Al2O3 (sapphire, at 10 GHz, along c) | measured | static permittivity 11.6
LiGaO2 (orthorhombic, clamped, along y) | measured | static permittivity 6
Ca2Ti2O6 (film, pyrochlore, at 100 kHz, approximate, 298 K) | measured | static permittivity 100
LiNbO3 (3m, clamped, congruent Li/Nb=0.972, along c) | measured | static permittivity 26.2
Pb(Zn0.33333Nb0.66667)0.92Ti0.08O3 (along [001], 298 K) | measured | static permittivity 7000
LiCl (Fm-3m, rock-salt) | measured | static permittivity 11.3
BaTiO3 (at 3 GHz, 298 K) | measured | static permittivity 600
RbCl (Fm-3m, NaCl structure, 350 K) | measured | static permittivity 4.96
BaTiO3 (unclamped, ferroelectric 4mm phase, along c) | measured | static permittivity 135
TiO2 (Pbca, brookite) | measured | static permittivity 78
Ba3(VO4)2 (ceramic, microwave frequency, sintered at 1600 C) | measured | static permittivity 11
ZnCO3 (smithsonite, in the basal plane, 298 K) | measured | static permittivity 9.3
K2CO3 (at 200 kHz, 291 K) | measured | static permittivity 4.96
Al2O3 (film, at 1 MHz, laser-CVD film) | measured | static permittivity 9.74
CaLa4Ti4O15 (at microwave frequency) | measured | static permittivity 41.1
C (Fd-3m, diamond, CVD diamond) | measured | static permittivity 5.2
TiO2 (P42/mnm, rutile, along the principal crystal axis) | measured | static permittivity 173
Al2O3 (ceramic, 99% alumina, at 1 MHz, 298 K) | measured | static permittivity 9.2
K0.44Na0.52Li0.04Nb0.84Ta0.10Sb0.06O3 (ceramic, at 1 kHz) | measured | static permittivity 1865
SiO2 (amorphous, vitreous) | measured | static permittivity 3.8
La0.6Y1.4O3 (film, hexagonal, annealed at 600 °C) | measured | static permittivity 26
Pb0.4Ca0.6Mg0.3333Nb0.6667O3 (ceramic, at 3.1 GHz) | measured | static permittivity 73
CuAlS2 | measured | static permittivity 7
Ba1.2La4Ti4.2O15.6 (ceramic, microwave frequency) | measured | static permittivity 44.9
CsCl | measured | static permittivity 7.2
SiO2 (amorphous, bulk silica, at 1 MHz) | measured | static permittivity 3.85
NiNb2O6 (ceramic, microwave frequency) | measured | static permittivity 22.6
(NH4)2BeF4 (at 100 kHz, in the basal plane, 293 K) | measured | static permittivity 8.8
PbTiO3 (film, epitaxial (001) sputtered film on Pt/MgO, along c) | measured | static permittivity 97
SiO2 (quartz, along c, 293 K) | measured | static permittivity 4.4
Pb(Mg0.2467Nb0.4933Ti0.26)O3 | measured | static permittivity 643
ZnS (F-43m, sphalerite, mineral, above 1 MHz) | measured | static permittivity 7.9